Measured properties

FeZnF5(H2O)7 (for Fe, 293 K) | experimental | quadrupole splitting 0.47 mm/s
Fe20Sb16O48S4 (apuanite, Fe3+, for Fe, 298 K) | experimental | quadrupole splitting 0.47 mm/s
Fe3(SO4)4(H2O)14 (roemerite, ferrous site, 26% of Fe, for Fe) | experimental | quadrupole splitting 3.3 mm/s
NpC (for Np, 4.2 K) | experimental | quadrupole splitting 1.1 mm/s
K2RuCl6 (half e2qQ of the excited state, for Ru, 4.2 K) | experimental | quadrupole splitting 0.23 mm/s
FeS2 (Pa-3, pyrite, mineral in coal, for Fe, 298 K) | experimental | quadrupole splitting 0.58 mm/s
MgFeSiO4 (olivine, for Fe) | experimental | quadrupole splitting 2.9 mm/s
Gd3Ni7B2 (2(c) site, for Gd) | experimental | quadrupole splitting 5.2 mm/s
Gd3Fe28.0Cr1.0 (Fe site group 2 of 4, for Fe, 4.2 K) | experimental | quadrupole splitting 0.01 mm/s
FePO4 (Pnma, η, orthorhombic Pnma, for Fe, 295 K) | experimental | quadrupole splitting 1.5 mm/s
MnTe (for Te, 82 K) | experimental | quadrupole splitting 3.2 mm/s
Fe2O3 (R-3c, polycrystal, hematite, for Fe, 4.2 K) | experimental | quadrupole splitting 0.4 mm/s
K2Os(CN)5NO(H2O) (189Os 69.6 keV transition, given as e2qQ/4 of the 3/2 ground state, for Os) | experimental | quadrupole splitting 1.1 mm/s
Li1.31FeS2 (iron site 2, 73% intensity, for Fe) | experimental | quadrupole splitting 1.2 mm/s
FeOOH (β, first of two components, for Fe, 80 K) | experimental | quadrupole splitting 0.12 mm/s
Cu0.5Co0.5Fe1.99Sm0.01O4 (Fd-3m, powder, spinel, A site, magnetically split sextet, for Fe, 298 K) | experimental | quadrupole splitting 0.067 mm/s